Values from experiment

By experiment, one obtains for Fe (approximate, bulk) a saturation magnetisation of 2.136 T.
By experiment, one obtains for PtMnSb (bulk value, approximate) a saturation magnetisation of 0.691 T.